Table 6. Band gap of some solids
Material	E_g (eV)
Pb2VO2(SeO3)2Cl	2.41
Yb2O3	4.9